Reported measurements

CoSn1.5Te1.5 (trigonal) by measurement -> unit cell c = 15.78 Å
Cu2Tl2SnS4 (orthorhombic) by measurement -> unit cell a = 5.38 Å, b = 11.27 Å, c = 13.41 Å
Mn3B(PO4)(OH)6 (seamanite) by measurement -> unit cell b = 15.14 Å
TbCo1.33Sn4.33 (PrRh1.33Sn4.33 type) by measurement -> unit cell a = 9.5 Å
Ag0.02Mg0.98 (hP2) by measurement -> unit cell a = 3.2 Å, c = 5.18 Å
Co1.002Cr1.998O4 (Fd-3m, spinel) by measurement -> unit cell a = 8.33 Å
YPO4 (I41/amd, H0_3 type) by measurement -> unit cell a = 6.88 Å
AgAuPd (0 °C intercept of fit to measurements from about 25 °C upwards, 273 K) by measurement -> unit cell a = 4.01 Å
Cd4GeSe6 (monoclinic) by measurement -> unit cell c = 12.85 Å
CaI2 (hexagonal) by measurement -> unit cell a = 4.49 Å, c = 6.96 Å
LiZnN (filled zincblende) by measurement -> unit cell a = 4.88 Å
Na2SO4 (thenardite, 298 K) by measurement -> unit cell a = 5.86 Å, b = 12.3 Å, c = 9.82 Å